[lab-measured] CdTe (cubic, direct, 298 K): band gap = 1.45 eV